formula	static permittivity (lab-measured)
PbTe (Fm-3m, rocksalt, at low temperature, approximate)	1300
CaF2 (Fm-3m, fluorite, at 10^2-10^11 Hz)	6.8
NaNbO3 (small AC field, antiferroelectric, along c, 298 K)	670
BaTiO3 (perovskite, along a)	3700
Pb0.8Bi0.2ZrO3 (ceramic, orthorhombic perovskite, approximate)	610
SiC (β, 300 K)	9.7
SiO2 (amorphous, fused quartz, microwave, approximate)	3.8
Sr(NO3)2 (at 200 kHz, 292 K)	5.3
Pb0.75Ca0.25Al0.5Nb0.5O3 (ceramic, at 4.7 GHz)	35
Mg3CoNb2O9 (ceramic, corundum-type, at microwave frequencies)	12
Pb0.2Ca0.8Zr0.2Fe0.4Nb0.4O3 (ceramic, at 5.3 GHz)	55
Ba5Nb4O15 (ceramic, at microwave frequency)	39
LiTaO3 (clamped, along c)	43
CaSiO3 (wollastonite)	6.2
LiNbO3 (clamped, in the basal plane)	44
LiNbO3 (unclamped (constant stress), along a, 298 K)	84